[measured] Na (Im-3m, bcc, 293 K): resistivity = 4.69 μΩ cm
[measured] Au (soft (annealed), 293 K): resistivity = 2.2 μΩ cm
[measured] Pt (conductivity, phonon-limited (ideal) part, 300 K): resistivity = 10.4 μΩ cm
[measured] La (ideal pure strain-free limit, residual resistivity subtracted, 273 K): resistivity = 57.6 μΩ cm
[measured] Cu0.805Zn0.195 (α (fcc), 80-20 brass by weight, annealed, 473 K): resistivity = 7 μΩ cm
[measured] Ni0.8015Fe0.1678W0.0307: resistivity = 66 μΩ cm
[measured] Fe50Ni50: resistivity = 45 μΩ cm
[measured] Sn (β, electrical conductivity): resistivity = 10 μΩ cm